Laboratory data

## Al2O3 (ruby, Cr-doped)
Experimental results
refractive index: 1.75

## Mn2O3 (Ia-3, at 589 nm, bixbyite, mineral, cubic form stabilised by trace Fe)
Experimental results
refractive index: 2.45

## Ca2SiO4 (at 589 nm, larnite, single tabulated value)
Experimental results
refractive index: 1.715

## CdTe (at 10600 nm, 298 K)
Experimental results
refractive index: 2.7

## Pt(NH3)2(SCN)2 (isomer with NH3 trans to NH3, least principal value)
Experimental results
refractive index: 1.625

## NH4PO3 (at 589 nm, greatest principal value)
Experimental results
refractive index: 1.505

## Co(NH3)6(Co(NH3)2(NO2)4)3 (least principal value)
Experimental results
refractive index: 1.735

## Tl2Mn(SO4)2(H2O)6 (at 486.1 nm, middle principal value)
Experimental results
refractive index: 1.6096

## KMg3AlSi3O10F2 (at 589 nm, synthetic end-member fluor-phlogopite, middle principal value)
Experimental results
refractive index: 1.548

## MgF2 (film, at 5000 nm)
Experimental results
refractive index: 1.294

## BaTiO3 (point group 4mm, in the basal plane)
Experimental results
refractive index: 2.39

## CuGaSe2 (at 2480 nm, at 0.5 eV)
Experimental results
refractive index: 2.74

## PbSO4 (at 690.7 nm, anglesite, least principal value, 291 K)
Experimental results
refractive index: 1.8672

## BPO4 (I-4, at 589 nm, high-cristobalite type, mean index)
Experimental results
refractive index: 1.597

## ZnTe (at 589 nm, 298 K)
Experimental results
refractive index: 3.054

## K2Mg(SO4)2(H2O)4 (at 589 nm, leonite, greatest principal value)
Experimental results
refractive index: 1.49

## MgF2 (film, visible)
Experimental results
refractive index: 1.38

## Bi4(GeO4)3 (cubic -43m)
Experimental results
refractive index: 2.07

## MnWO4 (at 670.8 nm, greatest principal value)
Experimental results
refractive index: 2.32

## CsI (at 565 nm, Tl-doped scintillator)
Experimental results
refractive index: 1.8

## CoCl2(H2O)2 (at 589 nm, greatest principal value)
Experimental results
refractive index: 1.721

## CaMg(SiO3)2 (C2/c, at 589 nm, diopside, greatest principal value, 298 K)
Experimental results
refractive index: 1.694

## ZnS (at 10600 nm, Irtran 2)
Experimental results
refractive index: 2.1902

## (NH4)4UO2(CO3)3 (at 589 nm, least principal value)
Experimental results
refractive index: 1.6